Laboratory data

When LiAl5O8 (Fd-3m, zeta alumina, cubic) is measured, the unit cell is a = 7.9 Å.
Researchers measured SmNi3CoB (P6/mmm, 298 K) and found that its unit cell is a = 5.04 Å, c = 6.94 Å.
When NaNpO2SO4(H2O) is measured, the unit cell is a = 18.36 Å, b = 5.64 Å, c = 23.55 Å.
When CdS (F-43m, zincblende, 300 K) is measured, the unit cell is a = 5.82 Å.
When NdIrGe2 (YIrGe2 type) is measured, the unit cell is a = 4.35 Å, b = 16.13 Å, c = 8.89 Å.
Researchers measured (NH4)ZnGa(PO4)2 (monoclinic) and found that its unit cell is a = 9.41 Å, b = 9.88 Å, c = 8.61 Å.
When Fe3B (I-4, high-temperature phase, Ni3P type, metastable phase) is measured, the unit cell is a = 8.65 Å.
When Ti3B4 (Ta3B4 type) is measured, the unit cell is a = 3.26 Å, b = 13.73 Å, c = 3.04 Å.
Researchers measured ZnGeP2 (F-43m, zincblende, cation-disordered phase, 298 K) and found that its unit cell is a = 5.44 Å.
Researchers measured RuS2 (Pa-3, laurite) and found that its unit cell is a = 5.61 Å.
When K5Ca2Al9Si23O64(H2O)24 (merlinoite) is measured, the unit cell is a = 14.1 Å, b = 14.2 Å, c = 10 Å.
Researchers measured PbBi2Nb2O9 (Aurivillius m=2, 298 K) and found that its unit cell is a = 5.49 Å, b = 5.5 Å, c = 25.53 Å.
Researchers measured Ga2Se3 (F-43m, sphalerite) and found that its unit cell is a = 5.42 Å.
Researchers measured Ca3TeO6 and found that its unit cell is a = 5.57 Å, b = 5.8 Å, c = 8.01 Å.
When Mn0.5Cd0.5Cr2S4 (Fd-3m, spinel) is measured, the unit cell is a = 10.16 Å.
When Cu2ZnGeSe4 (tetragonal) is measured, the unit cell is a = 5.61 Å.
When MnCoGe (P63/mmc, hexagonal Ni2In type, 408 K) is measured, the unit cell is a = 4.1 Å, c = 5.36 Å.
When PbAl3(AsO4)2(OH)5(H2O) (philipsbornite, rhombohedral, hexagonal setting) is measured, the unit cell is a = 7.11 Å, c = 17.05 Å.
Researchers measured Y2Fe14B (tetragonal) and found that its unit cell is a = 8.76 Å, c = 12.03 Å.
Researchers measured Y2Pd2O7 (Fd-3m, pyrochlore) and found that its unit cell is a = 10.13 Å.
When HoN (Fm-3m, NaCl type) is measured, the unit cell is a = 4.87 Å.
When Li2Th4(WO4)9 (cubic) is measured, the unit cell is a = 14.51 Å.
Researchers measured Pb5(Si0.5Ge0.5O4)(PO4)(AsO4) (apatite) and found that its unit cell is a = 9.92 Å, c = 7.34 Å.
When Ta3As (Ta3As type, nonstandard B2/b setting, unique axis c, gamma 90.572 deg) is measured, the unit cell is a = 14.68 Å, b = 14.55 Å, c = 5.1 Å.